Experimental results

- PbSe (Fm-3m, rock salt, direct, bulk): band gap (measured) 0.26 eV
- TiO2 (brookite): band gap (measured) 2.96 eV
- ZnS: band gap (measured) 3.72 eV
- CrSb2 (thermal gap, resistivity versus temperature, 200 to 260 K): band gap (measured) 0.14 eV